Reported measurements

## SiC (P63mc, 6H, donor, thermal ionisation energy, one of several inequivalent sites, for N)
Measured results
defect level below the conduction band: 0.12 eV

## Si (acceptor, for Zn)
Measured results
defect level below the conduction band: 0.5 eV

## SiC (P63mc, 6H, acceptor, Cr3 centre, for Cr)
Measured results
defect level below the conduction band: 0.54 eV

## Si (acceptor, approximate, electron-irradiated lightly P-doped FZ Si, for phosphorus-vacancy pair (E-centre))
Measured results
defect level below the conduction band: 0.43 eV

## GaN (donor, extended-defect behaviour, linked to dislocations, for N vacancy)
Measured results
defect level below the conduction band: 0.25 eV

## Si (acceptor, tetrahedral interstitial site, for H)
Measured results
defect level below the conduction band: 0.6 eV

## C (diamond, donor, single substitutional, for N)
Measured results
defect level below the conduction band: 1.7 eV

## Ge (donor, ionisation energy, for Sb)
Measured results
defect level below the conduction band: 0.0096 eV

## SiC (P63mc, 4H, double acceptor (2-/-), hexagonal and cubic sites, Z1/2, for C vacancy)
Measured results
defect level below the conduction band: 0.7 eV

## C (diamond, donor (+/0), substitutional, for P)
Measured results
defect level below the conduction band: 0.6 eV

## SiC (R3m, 27R, donor, thermal ionization energy at nitrogen concentration about 3e18 cm-3, for N)
Measured results
defect level below the conduction band: 0.03 eV

## Si (deep donor, n-type, for Fe2 pair (two interstitial Fe))
Measured results
defect level below the conduction band: 0.41 eV

## Si (donor, shallower level, annealed around 450 C, for oxygen-related thermal donor)
Measured results
defect level below the conduction band: 0.07 eV

## Si (acceptor, electron emission enthalpy, mean of nine samples, for Au)
Measured results
defect level below the conduction band: 0.55 eV

## Ge (second acceptor level (2-/-) of E centre, enthalpy of ionisation, corrected for capture barrier, for Sb-vacancy pair)
Measured results
defect level below the conduction band: 0.29 eV

## Si (deeper divacancy level, As-implanted n-type, for divacancy)
Measured results
defect level below the conduction band: 0.42 eV

## Si (double acceptor, for Zn)
Measured results
defect level below the conduction band: 0.55 eV

## Si (donor, singly ionized S, for S)
Measured results
defect level below the conduction band: 0.61 eV

## ZnSe (for Se vacancy)
Measured results
defect level below the conduction band: 0.7 eV

## Si (donor, optical ionisation threshold, approximate, for Ag)
Measured results
defect level below the conduction band: 0.82 eV

## Si (for vacancy-antimony pair)
Measured results
defect level below the conduction band: 0.46 eV

## Si (-/0 transition, 3 MeV proton irradiated, 300 K anneal, for divacancy)
Measured results
defect level below the conduction band: 0.41 eV

## Si (interstitial Mn, acceptor, -/0 transition, for Mn)
Measured results
defect level below the conduction band: 0.13 eV

## GaAs (second acceptor level, substitutional, for Ni, 0 K)
Measured results
defect level below the conduction band: 0.4 eV